Measured properties

[lab-measured] HfC0.95: Vickers hardness = 1675 kgf/mm²